Measured properties

- ScAlO3 (orthorhombic perovskite, orthorhombic axes, Pbnm setting): elastic constant C11 (measured) 424 GPa